Reported measurements

Ca2Mg0.044K0.020Fe0.032Al0.043Si0.933O4 (isolated from cement clinker; traces of Na, Ti, Mn, P) by measurement -> monoclinic angle β 94.17 °
HfO2 (baddeleyite) by measurement -> monoclinic angle β 99.18 °